[experimental] TiB2 (ceramic, 0.16 wt% Ni, 6.0 um grains, density 4.56 g/cm3): Poisson's ratio = 0.11
[experimental] Ag (polycrystal, annealed, 99.95% pure, 298 K): Poisson's ratio = 0.38
[experimental] ZnF2 (P42/mnm, rutile, Hill average from single-crystal elastic constants, 296 K): Poisson's ratio = 0.334
[experimental] Pb (typical value): Poisson's ratio = 0.45
[experimental] Al72Pd19.5Mn8.5 (icosahedral quasicrystal): Poisson's ratio = 0.255
[experimental] LiF (polycrystal, 298 K): Poisson's ratio = 0.23
[experimental] BaTiO3 (ceramic, poled, short-circuit, nu21, derived from measured elastic constants, in the basal plane): Poisson's ratio = 0.305
[experimental] SiC (reinforcement particles): Poisson's ratio = 0.2
[experimental] KH2PO4 (I-42d, (001) face, tetragonal): Poisson's ratio = 0.24
[experimental] Cu3Sn (296 K): Poisson's ratio = 0.3
[experimental] C (amorphous, glassy carbon, glassy carbon grade GC20): Poisson's ratio = 0.17
[experimental] SiO2 (amorphous, fused quartz): Poisson's ratio = 0.18
[experimental] Al68.7Pd21.7Mn9.6 (icosahedral quasicrystal): Poisson's ratio = 0.283
[experimental] LiKSO4 (from measured elastic constants, load and transverse strain both in basal plane, in the basal plane): Poisson's ratio = 0.41
[experimental] SiC (single crystal or bulk): Poisson's ratio = 0.24
[experimental] GaP (equals C12/(C11+C12), along [100]): Poisson's ratio = 0.307